Experimental results

[lab-measured] HgI2 (tetragonal, Hill average of single-crystal elastic constants, 293 K): shear modulus = 5.85 GPa
[lab-measured] Ag: shear modulus = 28.6 GPa
[lab-measured] Al (Fm-3m, polycrystal, fcc): shear modulus = 26.1 GPa
[lab-measured] RbCl (Fm-3m, rock salt, Hill average of single-crystal elastic constants, 300 K): shear modulus = 7.69 GPa
[lab-measured] Pd (wire, 373 K): shear modulus = 50.8 GPa
[lab-measured] Cu0.706Zn0.294 (polycrystal, 293 K): shear modulus = 37.3 GPa
[lab-measured] Si3N4 (ceramic, hot-pressed with Y2O3 sintering aid, 298 K): shear modulus = 122 GPa
[lab-measured] BaSO4 (barite, isotropic aggregate value, 298 K): shear modulus = 23.2 GPa